[measured] Sn (β): cohesive energy = 73 kcal/mol
[measured] Ti (heat of atomisation): cohesive energy = 113 kcal/mol
[measured] SrCl2: cohesive energy = 295.2 kcal/mol
[measured] S (rhombic, enthalpy of atomisation at 0 K, 0 K): cohesive energy = 66 kcal/mol
[measured] V (enthalpy of atomization at 298 K, 298 K): cohesive energy = 122.9 kcal/mol
[measured] Rb (298 K): cohesive energy = 18.9 kcal/mol
[measured] P (298 K): cohesive energy = 75.2 kcal/mol
[measured] Lu (heat of atomization at 298 K, 298 K): cohesive energy = 95 kcal/mol
[measured] Ag (heat of atomization): cohesive energy = 68.1 kcal/mol
[measured] K (bcc, enthalpy of atomization at 298 K, 298 K): cohesive energy = 21.3 kcal/mol
[measured] Tb: cohesive energy = 89.9 kcal/mol
[measured] NaCl (total bonding energy per mole of formula units): cohesive energy = 153 kcal/mol